formula	bond length (experimental) [Å]
CsHgBr3 (Pm-3m, perovskite, for Cs-Br)	4.07